[lab-measured] GdPd2Si2 (for Gd): effective paramagnetic moment = 8.1 μB
[lab-measured] La0.65Ca0.35MnO3 (Curie-Weiss fit at 1610 Oe, for Mn): effective paramagnetic moment = 5.5 μB
[lab-measured] CrI2(H2O)6 (for Cr, 95 K): effective paramagnetic moment = 5 μB
[lab-measured] RuO2 (P42/mnm, rutile, from room-temperature susceptibility, for Ru, 298 K): effective paramagnetic moment = 0.78 μB